{"formula": "PbO2 (P42/mnm, rutile, 298 K)", "source": "measured", "volume thermal expansion coefficient [10⁻⁶/K]": 26.1}
{"formula": "Zr (three times linear coefficient)", "source": "measured", "volume thermal expansion coefficient [10⁻⁶/K]": 18}
{"formula": "BiI3 (194 to 290 K)", "source": "measured", "volume thermal expansion coefficient [10⁻⁶/K]": 160}
{"formula": "SiO2 (α-quartz, 298 K)", "source": "measured", "volume thermal expansion coefficient [10⁻⁶/K]": 33.43}
{"formula": "S (rhombic, 298 K)", "source": "measured", "volume thermal expansion coefficient [10⁻⁶/K]": 192}
{"formula": "Ti (293 K)", "source": "measured", "volume thermal expansion coefficient [10⁻⁶/K]": 27}
{"formula": "Sb (three times linear coefficient)", "source": "measured", "volume thermal expansion coefficient [10⁻⁶/K]": 27}
{"formula": "MgAl2O4 (spinel)", "source": "measured", "volume thermal expansion coefficient [10⁻⁶/K]": 27}
{"formula": "LiCl (Fm-3m, NaCl type, 298 K)", "source": "measured", "volume thermal expansion coefficient [10⁻⁶/K]": 132}
{"formula": "SrB2Si2O8 (powder, pekovite, 1173 K)", "source": "measured", "volume thermal expansion coefficient [10⁻⁶/K]": 25.4}
{"formula": "Mg0.75Fe1.10Mn0.15SiO4 (olivine, 296 to 1173 K)", "source": "measured", "volume thermal expansion coefficient [10⁻⁶/K]": 35}
{"formula": "AgCl (mean over range, 293 to 423 K)", "source": "measured", "volume thermal expansion coefficient [10⁻⁶/K]": 103}
{"formula": "KOH (mean over range, 303 to 363 K)", "source": "measured", "volume thermal expansion coefficient [10⁻⁶/K]": 188}
{"formula": "Cr2Mo3O12 (Pbcn, orthorhombic, 773 to 1073 K)", "source": "measured", "volume thermal expansion coefficient [10⁻⁶/K]": 5.5}
{"formula": "LiAlSiO4 (eucryptite)", "source": "measured", "volume thermal expansion coefficient [10⁻⁶/K]": -1.9}
{"formula": "Pb (100 K)", "source": "measured", "volume thermal expansion coefficient [10⁻⁶/K]": 75}